The forbidden gap of Ba3Zn6(TeO6)(Si2O7)2 is about 4.4 eV. Pr0.5Sr0.5MnO3 and Ca3Al2Ge3O12 have forbidden gaps of 0.3 and 6.0 eV, respectively. How wide is the forbidden gap in BaO? It's 4.0 eV. Another example is BeO, with a forbidden gap of about 10.6 eV. Take the forbidden gap of CrO3 to be around 2.0 eV.